Experiment gives Eu2O3 (151Eu, relative to EuS, for Eu) an isomer shift of 13 mm/s.
Experiments find that V (relative to Ir metal; 193Ir from Os in V host, for Ir) has an isomer shift of 1.7 mm/s.
Experiments find that ZnS (P63mc, wurtzite, 1-5% Fe impurity, doublet, relative to metallic iron, for Fe, 4.2 K) has an isomer shift of 0.69 mm/s.
Experiments find that Ag (dilute 57Fe impurity in host metal, relative to metallic iron, for Fe, 298 K) has an isomer shift of 0.51 mm/s.
Experiment gives Li2.29Ti2.83Fe0.13O7 (Pnma, ramsdellite, vs alpha-Fe; octahedral Fe(III), 32% subspectrum, for Fe) an isomer shift of 0.49 mm/s.
Experiments find that K2SnCl6 (relative to BaSnO3 source, for Sn, 80 K) has an isomer shift of 0.45 mm/s.
Experiment gives SnCl2 (relative to BaSnO3 source at room temperature, for Sn, 80 K) an isomer shift of 4 mm/s.
Experiment gives SrFe6Cr6O19 (12k site, relative to Rh, paramagnetic, for Fe, 870 K) an isomer shift of -0.12 mm/s.
Experiment gives FeNiAlO4 (Fd-3m, disordered spinel, relative to sodium nitroprusside, Fe3+ on A sites, for Fe) an isomer shift of 0.44 mm/s.
Experiments find that Ag3Fe(CN)6 (relative to sodium nitroprusside, for Fe, 298 K) has an isomer shift of 0.12 mm/s.
Experiment gives AlFeF5(H2O)2 (Fe2+ site, relative to metallic iron at RT, for Fe, 76 K) an isomer shift of 1.4 mm/s.
Experiment gives InSb (relative to SnO2 (Sn-121) source, for Sb, 80 K) an isomer shift of -8.5 mm/s.
Experiments find that Np2C3 (237Np, against NpO2, for Np, 77 K) has an isomer shift of -7.4 mm/s.
Experiments find that MgFeSiO4 (Pnma, powder, olivine, Fe2+ at M1, against alpha-Fe at room temperature, annealed at 500 C, for Fe, 573 K) has an isomer shift of 0.92 mm/s.
Experiment gives FeS2 (Pa-3, pyrite, relative to alpha-Fe, for Fe, 298 K) an isomer shift of 0.32 mm/s.
Experiment gives Fe3O4 (magnetite, octahedral B site, against metallic iron, in mixture with iron niobates, for Fe, 298 K) an isomer shift of 0.59 mm/s.
Experiment gives MgTiO3 (relative to Fe metal; dilute Fe probe, for Fe, 4.2 K) an isomer shift of 1.2 mm/s.
Experiments find that FeOOH (β (akaganéite), centre shift vs Fe, octahedral Fe3+, 61% component, for Fe, 298 K) has an isomer shift of 0.38 mm/s.
Experiments find that Fe3O4 (magnetite, relative to alpha-Fe, octahedral B site, for Fe, 298 K) has an isomer shift of 0.65 mm/s.
Experiment gives EuMg2 (relative to EuF3/SmF3, 151Eu 21.6 keV, for Eu, 4.2 K) an isomer shift of -9 mm/s.
Experiments find that FeNbO4 (Fe3+ doublet, relative to Rh matrix, for Fe, 77 K) has an isomer shift of 0.37 mm/s.
Experiments find that Fe3O4 (Fd-3m, magnetite, octahedral B site, relative to stainless steel, for Fe, 300 K) has an isomer shift of 0.7 mm/s.
Experiment gives Fe0.25NbS2 (relative to Fe metal, for Fe, 78 K) an isomer shift of 0.75 mm/s.
Experiments find that Cu0.98Ni0.02 (61Ni, relative to 15% Cr/Ni alloy, for Ni, 80 K) has an isomer shift of -0.03 mm/s.
Experiment gives Fe0.875S (monoclinic pyrrhotite, relative to metallic iron; 304 kG site, 27% of Fe, for Fe, 298 K) an isomer shift of 0.68 mm/s.
Experiment gives FeO (relative to sodium nitroprusside, for Fe, 300 K) an isomer shift of 1.4 mm/s.
Experiment gives Na4FeO4 (relative to alpha-Fe, for Fe) an isomer shift of -0.22 mm/s.
Experiment gives FeTiNdO5 (4h site, relative to iron, for Fe) an isomer shift of 0.43 mm/s.
Experiment gives SrFe6Cr6O19 (4f2 site, relative to Rh, paramagnetic, for Fe, 489 K) an isomer shift of 0.01 mm/s.
Experiments find that TeI4 (relative to I-125 in Cu source, for Te) has an isomer shift of 1 mm/s.
Experiments find that FeN0.099 (austenite (fcc), vs α-Fe at RT; Fe with 2 N neighbours at 180°; random-structure fit, for Fe) has an isomer shift of 0.2 mm/s.
Experiment gives Mg0.676Fe0.521Al1.773Ti0.018O4 (Fd-3m, spinel, vs room-temperature alpha-iron; Fe3+, larger-area doublet, for Fe, 295 K) an isomer shift of 0.36 mm/s.